Al2S3 (hexagonal) | experimental | density 2.32 g/cm³
MgO (crystallised) | experimental | density 3.636 g/cm³